Reported measurements

By experiment, one obtains for Pt0.6969Ir0.3031 a melting point of 1890 °C. Measurements on Li2SiO3 yield a melting point of 1200 °C. Measurements on SiFCl3 yield a melting point of -121 °C. Measurements on W yield a melting point of 3380 °C. By experiment, one obtains for Cu2Cd3GeS6 (incongruent, peritectic) a melting point of 1060 °C. Measurements on Bi2Te3 (rhombohedral) yield a melting point of 580 °C. By experiment, one obtains for SeOF6 (hypofluorite F5SeOF) a melting point of -54 °C. By experiment, one obtains for LaBr3 a melting point of 763 °C. Measurements on Cs4GeP4Se12 (orthorhombic, congruent) yield a melting point of 426 °C. Measurements on Y3Fe5O12 (Ia-3d, garnet, incongruent, peritectic to YFeO3 plus liquid, in air) yield a melting point of 1560 °C. By experiment, one obtains for CsBrO3 (melts with decomposition) a melting point of 420 °C. Measurements on (NPCl2)3 (Pnma) yield a melting point of 113 °C. Measurements on LiKWO4 yield a melting point of 626 °C. Measurements on Te (hexagonal) yield a melting point of 450 °C. Measurements on Fe47Se53 yield a melting point of 1070 °C. By experiment, one obtains for MoOF4 (triple point) a melting point of 97 °C. By experiment, one obtains for CaTiF5 (monoclinic) a melting point of 890 °C. By experiment, one obtains for MgFe2O4 (Fd-3m, spinel, incongruent) a melting point of 1750 °C. Measurements on NiSi (Pnma, MnP type) yield a melting point of 992 °C. By experiment, one obtains for Sn (freezing point, IPTS-68 scale) a melting point of 232 °C. By experiment, one obtains for Na2SO4(H2O)10 (hydrate loses water, 10 to 0) a melting point of 32 °C. Measurements on HgNbCl6 (incongruent) yield a melting point of 230 °C. Measurements on YVO4 (I41/amd, zircon) yield a melting point of 1810 °C. Measurements on Al4C3 yield a melting point of 2230 °C. By experiment, one obtains for Ru a melting point of 2350 °C. Measurements on UO1.8 (solidus, onset of melting) yield a melting point of 2690 °C. Measurements on Ti2O3 (trigonal) yield a melting point of 1840 °C. By experiment, one obtains for Pt (approximate) a melting point of 1760 °C. Measurements on CoO yield a melting point of 1810 °C. Measurements on KNO3 yield a melting point of 341 °C. By experiment, one obtains for B4C (trigonal) a melting point of 2450 °C. By experiment, one obtains for AsH3 a melting point of -113 °C.